formula	static permittivity (measured)
Al2O3 (ceramic, at 2460 MHz, sintered, density 3.91 g/cm3, 1555 K)	11.25
LiCl (Fm-3m, NaCl structure, 200 K)	11.56
GaN (undoped, 298 K)	9.7
InSe (hexagonal, along c)	5.4
Al2O3 (at 1 MHz, alumina substrate material)	8.5
ZnGeP2 (neither constant stress nor constant strain, in the basal plane)	15
Bi1.5Zn0.5Ti1.5Nb0.5O7 (ceramic, cubic pyrochlore)	210
Ba3Zn0.6Co0.4Nb2O9 (ceramic, microwave frequency)	36
PbZr0.6Ti0.4O3 (film, rhombohedral perovskite, [100]-oriented sol-gel film, approximate, along [100])	800
C (Fd-3m, diamond, type II diamond)	5.5
KCl (at 10 kHz, 298 K)	5.03
Ca2Nb2O7 (approximate, at 50 MHz, 298 K)	45
ZnCu2Nb2O8 (ceramic, at microwave frequencies)	16.7
Pb(Mn0.3333Nb0.6667)0.06(Zr0.45Ti0.55)0.94O3 (film, tetragonal perovskite, at 1 kHz, epitaxial film on SrRuO3/Pt/MgO, along c)	260
AlN (film, reactively evaporated thin film)	8.5
(Ni0.3333Ta0.6667)0.5Ti0.5O2 (ceramic, microwave frequency)	58.3
BaTiO3 (unclamped, low frequency, in the basal plane)	3600
ErAlO3 (ceramic, at microwave frequency)	16
ZnO (in the basal plane)	8
SiO2 (quartz, ST cut, x propagation, SAW substrate value)	4.5
SnO2 (cassiterite, natural mineral, dielectric-liquid separation method)	13
Zn(NH4)2(SO4)2(H2O)6 (monoclinic, static (infinite wavelength), along b)	7.56
ZnTe (F-43m, sphalerite)	9.67
BaTiO3 (amorphous)	17
Nb2O5 (film, anodic oxide film)	41
CaCO3 (R-3c, calcite, at 1 kHz, in the basal plane, 293 K)	8.5
LiIO3 (point group 6, clamped, along c)	6
PbZr0.4Ti0.6O3 (film, at zero field, epitaxial c-axis film on Nb-doped SrTiO3 (100), along c)	170
La0.7333Ti0.8Al0.2O3 (ceramic, at microwave frequency)	54
Li3BO3 (ceramic, approximate value, microwave frequency)	5
BaSO4 (barite, along c)	7.7
Si (substrate, typical value)	11.7